Measured properties

When Al (173 K) is measured, the thermal conductivity is 243 W/(m K).
Researchers measured CoSb3 (Im-3, polycrystal, skutterudite, >95% dense, 298 K) and found that its thermal conductivity is 11.5 W/(m K).
When Ni (600 K) is measured, the thermal conductivity is 65.6 W/(m K).
When Al2SiO5 (kyanite, along b, 311 K) is measured, the thermal conductivity is 16.6 W/(m K).
Researchers measured V (293 K) and found that its thermal conductivity is 33.2 W/(m K).
When NiO (ceramic, sintered, 0% porosity, 400 K) is measured, the thermal conductivity is 13 W/(m K).
When Be (polycrystal, 1200 K) is measured, the thermal conductivity is 85 W/(m K).
When Ni0.78Cr0.22 (293 K) is measured, the thermal conductivity is 12.56 W/(m K).
Researchers measured TlGdTe2 (298 K) and found that its thermal conductivity is 0.5 W/(m K).
Researchers measured Y3Al5O12 (Ia-3d, garnet, 300 K) and found that its thermal conductivity is 10.3 W/(m K).
When Pd (800 K) is measured, the thermal conductivity is 86.9 W/(m K).
When Nb (873 K) is measured, the thermal conductivity is 68.2 W/(m K).